Measured properties

composition & method & formation enthalpy [kcal/mol] \\
\hline
ZrB2 (hexagonal) & experiment & -78 \\
PbS (298 K) & experiment & -22.38 \\
CrCl3 (violet form) & experiment & -136.2 \\
Se2O5 (298 K) & experiment & -97.6 \\
KBH4 (298 K) & experiment & -54.7 \\
UHg4 & experiment & -4.1 \\
Ag2SO4 (298 K) & experiment & -170 \\
PbCl2 (298 K) & experiment & -83.4 \\